Experimental results

By experiment, one obtains for Ta (enthalpy of atomization at 298.15 K, 298.15 K) a cohesive energy of 782 kJ/mol.
Measurements on Sb (standard atomisation enthalpy at 298 K, 298.15 K) yield a cohesive energy of 254.4 kJ/mol.
By experiment, one obtains for Cd (enthalpy of atomization at 25 C, 298 K) a cohesive energy of 112 kJ/mol.
By experiment, one obtains for Sr (standard enthalpy of sublimation, not 0 K) a cohesive energy of 163.6 kJ/mol.
By experiment, one obtains for Re (enthalpy of atomization at 298.15 K, 298.15 K) a cohesive energy of 769.9 kJ/mol.
Measurements on Nd (sublimation enthalpy) yield a cohesive energy of 325 kJ/mol.
Measurements on Sc (enthalpy of atomisation at 25 C, 298 K) yield a cohesive energy of 376 kJ/mol.
By experiment, one obtains for Cr (standard enthalpy of vaporization to monatomic gas at 298 K, 298 K) a cohesive energy of 398 kJ/mol.